Values from experiment

LiTaO3 (R3c, along a) by measurement -> static permittivity 52
C60 (fullerite) by measurement -> static permittivity 4.4
CdS (P63mc, wurtzite, averaged) by measurement -> static permittivity 8.5
MgAl2O4 (Fd-3m, spinel) by measurement -> static permittivity 9.2
Eu2O3 (cubic, bulk value) by measurement -> static permittivity 14
S (natural mineral, impurities and moisture may affect value) by measurement -> static permittivity 4.1
BeO (beryllia substrate) by measurement -> static permittivity 6.6
NaI (Fm-3m, NaCl structure, 300 K) by measurement -> static permittivity 7.3